Reported measurements

- As2Se3 (amorphous, at 4000 nm): refractive index (experimental) 2.783
- La2O3 (film, at 550 nm): refractive index (experimental) 1.88
- K2Li2Fe(CN)6(H2O)3 (at 589 nm, greatest principal value, 298 K): refractive index (experimental) 1.6316
- SiO2 (at 10600 nm): refractive index (experimental) 1.9
- Pb2CO3Cl2 (P4/mbm, at 589 nm, phosgenite, in the basal plane): refractive index (experimental) 2.1181
- NaAl(SO4)2(H2O)11 (at 589 nm, mendozite, synthetic, middle principal value): refractive index (experimental) 1.461
- BaF2 (average index): refractive index (experimental) 1.48
- K2Mg(SO4)2(H2O)6 (at 486.1 nm, picromerite, least principal value): refractive index (experimental) 1.4658
- TiO2 (P42/mnm, at 780 nm, rutile, in the basal plane): refractive index (experimental) 2.52
- As24S38Se38 (amorphous, at 1600 nm): refractive index (experimental) 2.45
- Si: refractive index (experimental) 3.49
- Mg6Si4O10(OH)8 (at 589 nm, antigorite, Fe-free end, least principal value): refractive index (experimental) 1.546
- Mg3SO4B2O4(OH)2(H2O)4 (at 589 nm, sulfoborite, middle principal value): refractive index (experimental) 1.536
- PtBr2I2 (at 589 nm, middle principal value): refractive index (experimental) 2.09
- ZnGeP2 (at 1060 nm, in the basal plane, 293 K): refractive index (experimental) 3.23
- CeO2 (film, at 550 nm, evaporated, substrate at 350 degrees): refractive index (experimental) 2.45